In the laboratory, BaCoO2.23 (powder, cubic) shows a unit cell of a = 4.07 Å.
According to lab measurements, Pb3In6.67S13 (monoclinic) has a unit cell of b = 13.81 Å.
In the laboratory, IrTe2 (P-3m1, CdI2 type) shows a unit cell of a = 3.93 Å, c = 5.39 Å.
In the laboratory, LiH (Fm-3m, rock-salt, deuteride, 7LiD isotopic composition, 152 K) shows a unit cell of a = 4.05 Å.
In the laboratory, MnBe(PO4)(OH) (väyrynenite) shows a unit cell of a = 5.41 Å, b = 14.49 Å, c = 4.73 Å.
According to lab measurements, AuCd (β, cP2) has a unit cell of a = 3.33 Å.
According to lab measurements, CaPtSb (distorted Ni2In type) has a unit cell of a = 7.32 Å, b = 4.57 Å, c = 7.87 Å.
According to lab measurements, AlN (P63mc, wurtzite (B4)) has a unit cell of a = 3.12 Å, c = 4.99 Å.
According to lab measurements, Pb2P2S6 (monoclinic) has a unit cell of c = 9.4 Å.
According to lab measurements, Nd1.85Ba1.15Cu3O7 (orthorhombic Nd123 solid solution, subcell value, true c is doubled; as-grown, oxygen content nominal) has a unit cell of c = 11.59 Å.
In the laboratory, BrF5 (153 K) shows a unit cell of a = 6.42 Å, b = 7.25 Å, c = 7.85 Å.
According to lab measurements, VSbFe (F-43m, MgAgAs type (half-Heusler)) has a unit cell of a = 5.82 Å.
According to lab measurements, Ni10P3Sn (Ni10P3Sn type, annealed at 850 °C, in Ni-P-Sn multiphase sample) has a unit cell of c = 9.63 Å.
In the laboratory, BiAlO3 (tetragonal perovskite type) shows a unit cell of a = 7.61 Å, c = 7.94 Å.
In the laboratory, Be3N2 (cI80) shows a unit cell of a = 8.16 Å.
In the laboratory, Li4Cu8Ge3S12(H2O) (cubic, 263 K) shows a unit cell of a = 17.66 Å.
In the laboratory, TlI (TlI type, Amma setting) shows a unit cell of a = 5.25 Å, b = 4.58 Å, c = 12.94 Å.
According to lab measurements, UO2(NO3)2(H2O)6 has a unit cell of c = 11.42 Å.
In the laboratory, SmFe4Co6SiC0.5 (I41/amd, BaCd11 type) shows a unit cell of a = 9.95 Å, c = 6.43 Å.
In the laboratory, Ni3(OH)4(CO3)(H2O)4 (zaratite, cubic) shows a unit cell of a = 6.16 Å.
In the laboratory, Ca3Ru2O7 shows a unit cell of a = 5.37 Å, b = 5.53 Å, c = 19.57 Å.
In the laboratory, Cr2Ta (P63/mmc, MgZn2 type (C14), high-temperature phase) shows a unit cell of a = 4.92 Å, c = 8.06 Å.
According to lab measurements, PuAl2 (Fd-3m, MgCu2 type, Pu-rich limit) has a unit cell of a = 7.84 Å.
In the laboratory, SeTi (hP4) shows a unit cell of a = 3.57 Å.
In the laboratory, Hg3Pb16Sb18S46 (marrucciite, monoclinic) shows a unit cell of c = 23.98 Å.
In the laboratory, CaZr4O9 (ϕ1) shows a unit cell of a = 17.82 Å, b = 14.61 Å, c = 12.06 Å.
According to lab measurements, LiHg (Pm-3m, B2) has a unit cell of a = 3.29 Å.
In the laboratory, KCoF3 (cubic, 195 K) shows a unit cell of a = 4.06 Å.
According to lab measurements, La2S3 (I41/acd, β) has a unit cell of a = 15.62 Å.
According to lab measurements, Mn3AlGaGe3O12 (Ia-3d, garnet) has a unit cell of a = 11.97 Å.
In the laboratory, FePO4(H2O)2 (strengite) shows a unit cell of a = 9.85 Å, b = 10.06 Å, c = 8.65 Å.
According to lab measurements, H2O (hexagonal ice) has a unit cell of a = 4.51 Å, c = 7.35 Å.